Values from experiment

According to lab measurements, Pb8O2Zn(OH)6(S2O3)4 (redmondite, monoclinic) has a monoclinic angle β of 101.17 °. In the laboratory, LiAl(SiO3)2 (spodumene, diopside type) shows a monoclinic angle β of 110.07 °. According to lab measurements, CaNiBP2O7(OH)3 (monoclinic) has a monoclinic angle β of 116.34 °. In the laboratory, CaMnAl4(SiO3OH)(PO4)3(OH)4 (attakolite) shows a monoclinic angle β of 113.8 °.